By experiment, one obtains for MnB2 (P6/mmm, AlB2 type) a saturation moment per atom of 0.0833 μB.

Measurements on URhGe (spontaneous moment from magnetization) yield a saturation moment per atom of 0.107 μB.

Measurements on Sr2FeMoO6 (perovskite, Fe/Mo ordered, approximate, low temperature, extrapolated to full Fe/Mo order) yield a saturation moment per atom of 0.4 μB.

By experiment, one obtains for Tm3Fe5O12 (garnet, 0 K) a saturation moment per atom of 0.05 μB.

Measurements on NdCo4B (P6/mmm) yield a saturation moment per atom of 0.832 μB.

Measurements on Li0.5FeGa1.5O4 (quenched from 1200 °C, 78 K) yield a saturation moment per atom of 0.114 μB.

By experiment, one obtains for Tl3CrS3 (powder, 3 K) a saturation moment per atom of 0.327 μB.

Measurements on EuS (extrapolated to 0 K, 0 K) yield a saturation moment per atom of 3.4 μB.

By experiment, one obtains for Co (spin part only, orbital moment excluded) a saturation moment per atom of 1.58 μB.

Measurements on Y3Fe27.2Cr1.8H3.8 (C2/m, powder, 298 K) yield a saturation moment per atom of 1.13 μB.

Measurements on Sc3In (hexagonal) yield a saturation moment per atom of 0.045 μB.

Measurements on Dy yield a saturation moment per atom of 10.2 μB.

By experiment, one obtains for La0.7Sr0.3MnO3 (rhombohedral perovskite) a saturation moment per atom of 0.72 μB.

By experiment, one obtains for CuFe2O4 (spinel, 4 K) a saturation moment per atom of 0.186 μB.

By experiment, one obtains for LiZn0.5Mn1.5O4 (spinel) a saturation moment per atom of 0.606 μB.

By experiment, one obtains for Gd3Co11B4 (P6/mmm) a saturation moment per atom of 0.605 μB.

By experiment, one obtains for In1.96Cr0.04O3 (film, dilute magnetic oxide film, printed per 3d dopant ion) a saturation moment per atom of 0.012 μB.

By experiment, one obtains for Fe0.85Ir0.15 a saturation moment per atom of 1.67 μB.

Measurements on Co2Fe0.5Mn0.5Si (film, Heusler, epitaxial film) yield a saturation moment per atom of 1.38 μB.

By experiment, one obtains for Co2Cr0.6Fe0.4Al (bulk) a saturation moment per atom of 0.85 μB.

By experiment, one obtains for Th2Fe14B (4.2 K) a saturation moment per atom of 1.75 μB.

By experiment, one obtains for Ni0.9634Si0.0366 (solid solution, from saturation magnetisation at 0 K, 0 K) a saturation moment per atom of 0.48 μB.

Measurements on Y2Fe14B yield a saturation moment per atom of 1.8 μB.

By experiment, one obtains for Ni1.5FeTi0.5O4 (spinel, from measurements above 20 K) a saturation moment per atom of 0.207 μB.

By experiment, one obtains for FePd (P4/mmm, CuAu (L1_0) type, ordered, 290 K) a saturation moment per atom of 1.52 μB.

Measurements on Y3Fe27.4V1.6 (C2/m, powder, 4.2 K) yield a saturation moment per atom of 1.55 μB.

By experiment, one obtains for Fe3O4 (spinel) a saturation moment per atom of 0.6 μB.

By experiment, one obtains for Sn0.95Fe0.05O2 (printed per dopant cation) a saturation moment per atom of 0.03 μB.

By experiment, one obtains for UIr (P21, monoclinic, FM1, ordered moment per U atom) a saturation moment per atom of 0.25 μB.

Measurements on CuFe2O4 (annealed at 360 °C, 0 K) yield a saturation moment per atom of 0.186 μB.

By experiment, one obtains for Sr2IrO4 (I41/acd, polycrystal, weak ferromagnet, moment at 70 kOe, 5 K) a saturation moment per atom of 0.0071 μB.

By experiment, one obtains for Sr2FeMoO6 (I4/m, tetragonal double perovskite, 11.69% Fe/Mo antisite defects, 5 K) a saturation moment per atom of 0.326 μB.